Values from experiment

[measured] Ca (P63/mmc, β, hcp, for Ca-Ca): bond length = 3.98 Å
[measured] Ga2O3 (C2/m, β, Ga(2)-O(2) bond, octahedral Ga, for Ga-O): bond length = 1.94 Å
[measured] K3Ga3As4 (Pnna, shortest of several, for Ga-As, 100 K): bond length = 2.444 Å
[measured] K3Hg(NO2)4(NO3) (second nitrite ligand, shorter bond, for N-O): bond length = 1.232 Å
[measured] Cu0.213Cr0.752Fe2.035O4 (Fd-3m, powder, spinel, mean over mixed cations on tetrahedral A site, for A-O, 298 K): bond length = 1.889 Å
[measured] Ni3S2 (α (low temperature, hR5), for Ni-Ni): bond length = 2.48 Å
[measured] MnCoSi (Pnma, powder, TiNiSi type, d2, one of two nearest Mn-Mn distances, for Mn-Mn, 298 K): bond length = 3.087 Å
[measured] Sn (tetrahedrally coordinated structure, for Sn-Sn): bond length = 2.8 Å
[measured] Fe2P (P-62m, Fe2P type, for Fe-Fe): bond length = 2.6 Å
[measured] NiSnZr (F-43m, powder, MgAgAs type, for Ni-Sn): bond length = 2.647 Å
[measured] BaPbO3 (Imma, powder, orthorhombic perovskite, for Pb-O, 300 K): bond length = 2.15 Å
[measured] CsPO2F2 (mean of 6 F, for Cs-F): bond length = 3.52 Å
[measured] Ag (for Ag-Ag): bond length = 2.883 Å
[measured] Nd (P63/mmc, hcp, for Nd-Nd): bond length = 3.62 Å
[measured] InAs (amorphous, homopolar bonds, formed by ion implantation, for As-As): bond length = 2.45 Å
[measured] FeSbS (P21/c, arsenopyrite type, middle of three Fe-S bonds, for Fe-S): bond length = 2.242 Å